In the laboratory, W shows a work function of 4.48 eV.

According to lab measurements, ReO3 (film, polycrystalline) has a work function of 6.75 eV.